Reported measurements

- Li2MnF5 (powder): Curie-Weiss temperature (experimental) -66 K
- CeCo4P9Ge3 (Im-3, filled skutterudite): Curie-Weiss temperature (experimental) -5 K
- EuO: Curie-Weiss temperature (experimental) 80 K
- TbP (Fm-3m, NaCl type): Curie-Weiss temperature (experimental) 3 K
- Co(NH4)2(SO4)2(H2O)6 (K1 magnetic axis, Curie-Weiss law down to 0.5 K, along K1): Curie-Weiss temperature (experimental) -0.005 K
- (Ti0.99V0.01)2O3 (from liquid helium temperature data): Curie-Weiss temperature (experimental) -0.8 K
- ZrCo2Zn20 (Fd-3m): Curie-Weiss temperature (experimental) -96 K
- Er2Mn2O7 (Fd-3m, pyrochlore): Curie-Weiss temperature (experimental) 37 K
- Gd3Al5O12 (Ia-3d, garnet, 5 to 20 K): Curie-Weiss temperature (experimental) -3 K
- Na5V3F14 (powder): Curie-Weiss temperature (experimental) -48 K
- Fe0.8375Co0.1625Cl2 (along c): Curie-Weiss temperature (experimental) 20 K
- LiMn1.5Fe0.5O4 (spinel, fit above 50 K): Curie-Weiss temperature (experimental) -31 K
- CeAl3: Curie-Weiss temperature (experimental) -46 K
- NiS2 (Pa-3, pyrite type): Curie-Weiss temperature (experimental) -740 K
- GdRhSi (Pnma, TiNiSi type): Curie-Weiss temperature (experimental) 90 K
- NdNiGe2 (Cmcm, CeNiSi2 type): Curie-Weiss temperature (experimental) 1 K